Laboratory data

NaLiSO4 (P31c) by measurement -> unit cell a = 7.61 Å, c = 9.87 Å
Nb0.329Ni0.138Al0.533 (P63/mmc, polycrystal, MgZn2-type Laves) by measurement -> unit cell a = 4.989 Å, c = 8.297 Å
C (P63/mmc, graphite) by measurement -> unit cell a = 2.456 Å, c = 6.697 Å
Y2Si3O3N4 (P-421m) by measurement -> unit cell a = 7.59 Å, c = 4.92 Å
Hg2Br2 (tetragonal) by measurement -> unit cell a = 4.659 Å, c = 11.132 Å
Al(OH)3 (gibbsite) by measurement -> unit cell a = 9.719 Å, b = 5.071 Å, c = 8.641 Å
GaP (F-43m, zincblende) by measurement -> unit cell a = 5.449 Å
VC (fcc) by measurement -> unit cell a = 4.13 Å
SrLaAlO4 (film, 20 nm strained film on SrTiO3) by measurement -> unit cell c = 12.7 Å
TbCs(PO3)4 (type VI) by measurement -> unit cell a = 7.032 Å
CuBr (hP4) by measurement -> unit cell a = 4.06 Å
In4GeS4 (cubic) by measurement -> unit cell a = 12.123 Å